## Ag6SnS4Br2
Experimental results
unit cell: a = 6.67 Å, b = 7.821 Å, c = 23.14 Å

## MgCl2 (R-3m, CdCl2 type)
Experimental results
unit cell: c = 17.75 Å

## Nb0.80Sn0.20 (Pm-3n, A15, 10 K)
Experimental results
unit cell: a = 5.275 Å

## SnNb3S6 (hexagonal, Sn-intercalated NbS2)
Experimental results
unit cell: c = 14.394 Å

## TlI (TlI type, 298 K)
Experimental results
unit cell: a = 4.582 Å, b = 12.92 Å, c = 5.251 Å

## GaN (P63mc, wurtzite)
Experimental results
unit cell: a = 3.16 Å

## MnCl2(H2O)4 (α, P21/n setting, 298 K)
Experimental results
unit cell: b = 9.527 Å

## ThC
Experimental results
unit cell: a = 5.344 Å

## Fe1.5Ti1.5O5 (pseudobrookite, 298 K)
Experimental results
unit cell: a = 9.795 Å, b = 9.987 Å, c = 3.739 Å

## Mn1.89Ti1.11O4 (Fd-3m, spinel)
Experimental results
unit cell: a = 8.681 Å

## K2CoF4 (tetragonal)
Experimental results
unit cell: a = 4.074 Å, c = 13.08 Å

## LiAl(NH2)4 (monoclinic, P21/n setting)
Experimental results
unit cell: a = 9.478 Å, b = 7.351 Å, c = 7.398 Å

## KH2PO4 (288 to 298 K)
Experimental results
unit cell: a = 7.449 Å, c = 6.973 Å

## LaOCl (P4/nmm, powder, PbFCl type, 793 K)
Experimental results
unit cell: a = 4.147 Å, c = 6.923 Å

## V1.94Cr0.06O3 (V2O3 doped with 3 at% Cr, 298 K)
Experimental results
unit cell: c = 13.92 Å

## EuNi2Ge2 (I4/mmm, CeAl2Ga2 type)
Experimental results
unit cell: a = 4.133 Å, c = 10.126 Å